{"formula": "BiOI (powder, powder with mainly (001) facets exposed, UV-vis diffuse reflectance)", "source": "measured", "optical gap [eV]": 1.94}
{"formula": "ZnO (bulk)", "source": "measured", "optical gap [eV]": 3.37}
{"formula": "In2S3 (film, β, tetragonal, direct allowed plot, polycrystalline film grown at 300 °C, optical transmittance)", "source": "measured", "optical gap [eV]": 2.46}
{"formula": "TiO2 (film, anatase, sol-gel, two layers, annealed at 600 C, nanocrystalline, partly porous)", "source": "measured", "optical gap [eV]": 3.5}
{"formula": "IrP2 (arsenopyrite, crystals containing 0.24 wt% Sn and 0.006 wt% Cu, optical absorption, 295 K)", "source": "measured", "optical gap [eV]": 1.1}
{"formula": "CdS (film, hexagonal, direct; as-grown chemical bath film, 16 nm grains, gap raised by quantum confinement, optical absorption)", "source": "measured", "optical gap [eV]": 2.58}
{"formula": "WO3 (film, hydrated anodic layer dehydrated by annealing in argon at 350 C, photocurrent spectroscopy)", "source": "measured", "optical gap [eV]": 2.6}
{"formula": "LaBr3 (doped with Ce (5%) and Hf; linear fit of absorption edge, optical absorption, 295 K)", "source": "measured", "optical gap [eV]": 5.5}
{"formula": "Cu2O (powder, cubic particles, p-type, optical absorption)", "source": "measured", "optical gap [eV]": 2.0}
{"formula": "Cr(OH)3 (film, passive film grown on Cr at low potential, composition inferred, photocurrent spectroscopy)", "source": "measured", "optical gap [eV]": 2.45}
{"formula": "Pb0.95Sn0.05Se0.80Te0.20 (film, FTIR absorption edge, 300 K)", "source": "measured", "optical gap [eV]": 0.2}
{"formula": "Ca0.333Na0.667V2O4 (Pnma, polycrystal, CaFe2O4 type, insulating state below metal-insulator transition, optical conductivity, 8 K)", "source": "measured", "optical gap [eV]": 0.08}
{"formula": "NiS1.99 (direct, 300 K)", "source": "measured", "optical gap [eV]": 0.37}
{"formula": "Na0.855K0.045Ba0.1Nb0.9Ti0.1O3 (ceramic, direct-gap Tauc extrapolation, UV-visible Tauc plot)", "source": "measured", "optical gap [eV]": 3.37}
{"formula": "ZnTm2S4 (Er2MnS4 type, optical absorption)", "source": "measured", "optical gap [eV]": 3.6}
{"formula": "RuP2 (298 K)", "source": "measured", "optical gap [eV]": 0.8}